Measured properties

## Na2ZnSn2S6 (orthorhombic, from X-ray cell)
Measured results
density: 3.239 g/cm³

## ZnS
Measured results
density: 4.04 g/cm³

## PbS (galena, specific gravity)
Measured results
density: 7.5 g/cm³

## (NH4)6MnMo9O32(H2O)8 (R32)
Measured results
density: 3.076 g/cm³